When Mg6Si4O10(OH)8 (antigorite) is measured, the monoclinic angle β is 91.1 °.